Measured properties

In the laboratory, Sr0.32Co4Sb12 (Im-3, polycrystal, skutterudite) shows a unit cell of a = 9.08 Å.
In the laboratory, TiCl3 (γ) shows a unit cell of a = 6.14 Å, c = 17.4 Å.
In the laboratory, H2O (R-3, ice II, hexagonal cell of 36 molecules, sample recovered at low temperature) shows a unit cell of a = 12.97 Å, c = 6.25 Å.
According to lab measurements, Bi2O3 (α, monoclinic) has a unit cell of a = 5.84 Å, b = 8.16 Å, c = 7.5 Å.
According to lab measurements, NH4H2PO4 (H2_2 type) has a unit cell of a = 7.54 Å, c = 7.56 Å.
According to lab measurements, Be4B (P4/nmm, tetragonal) has a unit cell of a = 3.37 Å, c = 7.05 Å.
In the laboratory, Zn0.9Fe0.1 (δ1) shows a unit cell of a = 12.83 Å, c = 57.7 Å.
According to lab measurements, Se (Fd-3m, film, diamond cubic, metastable intermediate phase on slow heating) has a unit cell of a = 6.04 Å.
In the laboratory, Al4.538Si1.462O9.731 (mullite, 27.52 wt% SiO2, grown from melt) shows a unit cell of a = 7.55 Å.
In the laboratory, V (Im-3m, bcc, iodide metal) shows a unit cell of a = 3.03 Å.
In the laboratory, Mn0.60Ga0.40 (tetragonal δ) shows a unit cell of a = 2.75 Å, c = 3.64 Å.
According to lab measurements, PbFBr (tetragonal) has a unit cell of a = 4.19 Å, c = 7.61 Å.
According to lab measurements, La2Si2O7 (P41) has a unit cell of a = 6.79 Å, c = 24.87 Å.
According to lab measurements, NbC0.913 has a unit cell of a = 4.47 Å.
In the laboratory, NiHg(SCN)4(H2O)2 (monoclinic) shows a unit cell of a = 13.23 Å, b = 5.27 Å, c = 18.35 Å.
In the laboratory, C18.6TlBr3.4 (stage 2 graphite intercalation compound, c-axis identity period (layer repeat)) shows a unit cell of c = 13.4 Å.
According to lab measurements, UInPt (P-62m, Fe2P type) has a unit cell of a = 7.41 Å.
According to lab measurements, SmFeO3 (orthorhombic) has a unit cell of a = 5.4 Å, b = 5.6 Å, c = 7.71 Å.
According to lab measurements, Ag0.735InGeSe4 (tetragonal) has a unit cell of a = 5.77 Å, c = 10.83 Å.
In the laboratory, YBa2Cu3O7 (film, orthorhombic, oxygen-annealed 200 A film on MgO, 300 K) shows a unit cell of c = 11.7 Å.
According to lab measurements, Au25Ge4Sn11Te60 (powder, cubic, laser-crystallized sputtered film, scraped off, 100 K) has a unit cell of a = 2.99 Å.
In the laboratory, MgMnO3 (R-3, ilmenite, 298 K) shows a unit cell of a = 4.95 Å, c = 13.73 Å.
In the laboratory, CrP (MnP type, Pbnm setting) shows a unit cell of b = 5.36 Å, c = 3.11 Å.
In the laboratory, LaNi5 shows a unit cell of a = 5.01 Å, c = 3.98 Å.